Experiment gives MoAlB (ceramic, hot-pressed, up to 96.7% dense) a resistivity of 34.4 μΩ cm.
Experiment gives HoB4 (ceramic, sintered, corrected for 22-30% porosity, 298 K) a resistivity of 30 μΩ cm.
Experiments find that HfB2 has a resistivity of 10 μΩ cm.
Experiment gives Cd (ideal, residual resistivity subtracted, 150 K) a resistivity of 3.6 μΩ cm.
Experiments find that Ag (heat-treated wire, zero field, RRR 214, 300 K) has a resistivity of 1.614 μΩ cm.
Experiment gives Np (295 K) a resistivity of 118.2 μΩ cm.
Experiment gives Ti (α, 298 K) a resistivity of 48 μΩ cm.
Experiment gives Co (373 K) a resistivity of 9.5 μΩ cm.
Experiments find that Cu (220 K) has a resistivity of 1.2 μΩ cm.
Experiment gives Au0.448Pd0.552 (60 wt% Au, 300 K) a resistivity of 27.02 μΩ cm.
Experiment gives Ti (bulk pure metal, 295 K) a resistivity of 43 μΩ cm.
Experiment gives Pb (Fm-3m, fcc) a resistivity of 20.68 μΩ cm.
Experiment gives Eu (solid at melting point, 1099 K) a resistivity of 188 μΩ cm.
Experiment gives Fe0.773Al0.227 a resistivity of 160 μΩ cm.
Experiments find that NiSi (bulk material, depends strongly on preparation) has a resistivity of 20.3 μΩ cm.
Experiments find that Os (hexagonal, 273 K) has a resistivity of 9.09 μΩ cm.
Experiments find that Al (soft (annealed), approximate, 298 K) has a resistivity of 2.7 μΩ cm.
Experiment gives Fe (electrical conductivity, 273 K) a resistivity of 8.93 μΩ cm.
Experiment gives K (Im-3m, bcc, electrical conductivity, 300 K) a resistivity of 7.19 μΩ cm.
Experiment gives Mg (along c, 100 K) a resistivity of 0.827 μΩ cm.
Experiments find that Pb (99.94% pure, 293 K) has a resistivity of 20.7 μΩ cm.
Experiments find that Sn (298 K) has a resistivity of 12.2 μΩ cm.
Experiment gives Ni (ideal resistivity, 295 K) a resistivity of 7.04 μΩ cm.
Experiments find that Cr3Si (A15, sample possibly porous) has a resistivity of 45.5 μΩ cm.
Experiments find that TiO (Fm-3m, NaCl type, 300 K) has a resistivity of 300 μΩ cm.
Experiments find that Cr (273 K) has a resistivity of 12.155 μΩ cm.
Experiments find that WSi2 (I4/mmm, tetragonal, MoSi2 type) has a resistivity of 54.9 μΩ cm.
Experiments find that YBa2Cu3O7 (along c, 275 K) has a resistivity of 4800 μΩ cm.
Experiments find that Cd (293 K) has a resistivity of 7.3 μΩ cm.
Experiments find that Pt (293 K) has a resistivity of 10.42 μΩ cm.
Experiment gives TaB2 (hexagonal) a resistivity of 37 μΩ cm.
Experiments find that Au (printed as conductivity, 298 K) has a resistivity of 2.22 μΩ cm.